- Fe (from elastic constants, T to 0 K, elastic): Debye temperature (experimental) 472 K
- GaAs (quoted as acoustic-phonon Debye temperature, approximate): Debye temperature (experimental) 360 K